Reported measurements

W (Im-3m, bcc, 298 K) by measurement -> unit cell a = 3.2 Å
TbNi0.37Ga1.63 (P63/mmc, CaIn2 type) by measurement -> unit cell a = 4.357 Å, c = 7.235 Å